Experimental results

composition, source, microindentation hardness [GPa]
"Sc5Si3 (load 0.2 N, 293 K)", measured, 9.73
"CoB2 (load 0.5 N, 298 K)", measured, 25.3
MoSi2, measured, 7.21
"Ta3B2 (load 0.5 N, 298 K)", measured, 27.2
"WSi2 (load 0.5 N, 293 K)", measured, 12.5
Si (uncoated optical substrate), measured, 11.1
"InP (F-43m, sphalerite)", measured, 4.1
"YbB12 (load 0.3 N, 298 K)", measured, 32.4
"CoSi (load 0.2 N, 293 K)", measured, 10
"Fe (high purity, 298 K)", measured, 0.6
WC (hexagonal), measured, 24.52
"Hf0.2Mo0.2Zr0.2Ta0.2Ti0.2B2 (ceramic, load 1.96 N)", measured, 19.1